compound, source, Schottky barrier for electrons [eV]
"CdTe (n-type; average where reported values spread, with Fe, 300 K)", measured, 0.78
"Si ((100) face, emitter diode of spin-valve transistor, with Pt, 290 K)", measured, 0.88